Q: What Néel temperature has been measured for Ce (β)?
A: 14 K.

Q: What Néel temperature has been measured for Er2Mn2O7 (monoclinic)?
A: 5.47 K.

Task: give the experimental result for CrVO4 (Cmcm).
Answer: Néel temperature 50 K

Q: What Néel temperature has been measured for CrCl3 (bulk)?
A: 14.1 K.

Q: What Néel temperature has been measured for V2O3?
A: 168 K.

Q: What Néel temperature has been measured for Fe (γ (fcc))?
A: 67 K.

Q: What Néel temperature has been measured for KMnF3?
A: 87.9 K.

Q: What Néel temperature has been measured for ErFeO3 (Fe sublattice ordering)?
A: 620 K.

Task: give the experimental result for CeCoGe3 (I4mm, BaNiSn3 type, highest of three successive magnetic transitions).
Answer: Néel temperature 21 K

Q: What Néel temperature has been measured for RbO2 (CaC2 type)?
A: 15 K.

Q: What Néel temperature has been measured for YBa2Cu3O6.0 (plane Cu2 ordering)?
A: 420 K.

Task: give the experimental result for FePS3.
Answer: Néel temperature 123 K

Task: give the experimental result for Er (polycrystal).
Answer: Néel temperature 85.6 K

Task: give the experimental result for Ni3V2O8 (orthorhombic kagome staircase).
Answer: Néel temperature 9.8 K

Task: give the experimental result for UFeO4 (Pbcn, spin canting below 42 K).
Answer: Néel temperature 55 K

Task: give the experimental result for DyBi.
Answer: Néel temperature 12 K